Reported measurements

Cu0.9513Zn0.0487 (293 K) | measured | resistivity 2.92 μΩ cm
Pt (99.85% Pt, 298 K) | measured | resistivity 10.6 μΩ cm
Mo (99.9% pure, 293 K) | measured | resistivity 5.2 μΩ cm
Ba (295 K) | measured | resistivity 38.5 μΩ cm
Hg (rhombohedral, along c, 85.6 K) | measured | resistivity 5.6 μΩ cm
Hg (solid, 90 K) | measured | resistivity 6.97 μΩ cm
Yb (electrical conductivity, 298 K) | measured | resistivity 29.4 μΩ cm
Pd (soft, 293 K) | measured | resistivity 10.9 μΩ cm
Zn (printed as conductivity) | measured | resistivity 5.92 μΩ cm
Pt0.9Ir0.1 (nominal 10% Ir by weight) | measured | resistivity 24.9 μΩ cm
Al (conductivity, at zero frequency, 298 K) | measured | resistivity 2.62 μΩ cm
C12HNO3 (electrical conductivity, graphite intercalation compound, in the basal plane, 300 K) | measured | resistivity 3.7 μΩ cm
Ni0.6Co0.4 (cast and slowly cooled) | measured | resistivity 10 μΩ cm
Fe0.522Ni0.478 | measured | resistivity 47 μΩ cm
Li (polycrystal, 200 K) | measured | resistivity 5.71 μΩ cm
TaC (fcc, 293 K) | measured | resistivity 30 μΩ cm
Ta (corrected for thermal expansion, 1000 K) | measured | resistivity 44.1 μΩ cm
Au (150 K) | measured | resistivity 1.04 μΩ cm
Fe (low-carbon iron, 0.03 wt% C, annealed, 298 K) | measured | resistivity 10 μΩ cm
Zn (P63/mmc, hcp) | measured | resistivity 6.02 μΩ cm
U | measured | resistivity 26.3 μΩ cm
Er (hcp, 298 K) | measured | resistivity 86 μΩ cm
CrB2 | measured | resistivity 56 μΩ cm
Pt0.7439Ir0.2523Ru0.0038 | measured | resistivity 33 μΩ cm